For CrB, the band gap is zero. For CuCr₂S₄, the band gap is zero.